As measured, Mn (polycrystal, complex cubic) is found to have a transverse speed of sound of 3332 m/s.

As measured, SiO2 (quartz, AC-cut, shear mode, along AC-cut normal) is found to have a transverse speed of sound of 3300 m/s.

As measured, Si3N4 (ceramic) is found to have a transverse speed of sound of 6204 m/s.

Al (both transverse modes, along [100]) was studied experimentally, and its transverse speed of sound equals 3220 m/s.

Cu0.7Zn0.3 (brass, 70% Cu 30% Zn) was studied experimentally, and its transverse speed of sound equals 2110 m/s.

As measured, Mn is found to have a transverse speed of sound of 3280 m/s.

As measured, Zr (hexagonal, 298 K) is found to have a transverse speed of sound of 2250 m/s.

As measured, SnTe (Fm-3m, rock salt, faster of two transverse modes, along [110], 300 K) is found to have a transverse speed of sound of 2900 m/s.

Ti (298 K) was studied experimentally, and its transverse speed of sound equals 3125 m/s.

Rh (polycrystal, 293 K) was studied experimentally, and its transverse speed of sound equals 3465 m/s.

K0.47Na0.53NbO3 ([001]C-poled, polarised parallel to poling (c44D), along [100]) was studied experimentally, and its transverse speed of sound equals 4205 m/s.

SiO2 (quartz, average over directions) was studied experimentally, and its transverse speed of sound equals 4100 m/s.

Pb (rolled, 298 K) was studied experimentally, and its transverse speed of sound equals 690 m/s.

BN (F-43m, zinc blende, average calculated from measured elastic moduli) was studied experimentally, and its transverse speed of sound equals 10780 m/s.

As measured, SiO2 (α-quartz, isotropic average, natural mineral) is found to have a transverse speed of sound of 4110 m/s.

Ni (298 K) was studied experimentally, and its transverse speed of sound equals 2900 m/s.

SiO2 (quartz, T1 branch, hypersonic, 16.4 GHz, in the basal plane) was studied experimentally, and its transverse speed of sound equals 4720 m/s.

Ti2AlN (211 MAX phase) was studied experimentally, and its transverse speed of sound equals 5100 m/s.

Bi2Sr2CaCu2O8 (ceramic, Bi2212, highly textured, fast shear polarized in ab-plane, in the basal plane, 290 K) was studied experimentally, and its transverse speed of sound equals 2460 m/s.

As measured, Sb (R-3m, α-As type) is found to have a transverse speed of sound of 1800 m/s.

Ti (hexagonal, polarised perpendicular to c, in the basal plane) was studied experimentally, and its transverse speed of sound equals 2795 m/s.

As measured, Zn4Si2O7(OH)2(H2O) (hemimorphite, single observed shear mode, near a-c plane; along = direction cosines, along [-0.767,0.015,-0.641], 298 K) is found to have a transverse speed of sound of 2878 m/s.